Experimental results

| compound | melting point [°C], lab-measured |
|---|---|
| Pb5(VO4)3Cl (chlorovanadinite) | 990 |
| Zn(NO3)2(H2O)6 | 36.2 |
| NH3OHCl (solid) | 157 |
| W0.752Re0.248 | 3130 |
| LiNH2 (tetragonal) | 380 |
| MnTe (incongruent (peritectic)) | 1155 |
| KV(SO4)2(H2O)12 (cubic) | 20 |
| PtSb2 | 1230 |
| Zr0.75O0.25 (P63/mmc, hcp alpha-Zr solid solution, congruent, 25 at.% O) | 2130 |
| N2 (solid) | -210.1 |
| CaZrO3 | 2375 |
| In(ClO4)3(H2O)8 | 80 |